Reported measurements

| composition | volume thermal expansion coefficient [10⁻⁶/K], experimental |
|---|---|
| NaCl (rock salt, 323 to 333 K) | 121.2 |
| TiO2 (P42/mnm, rutile, 298 K) | 22.4 |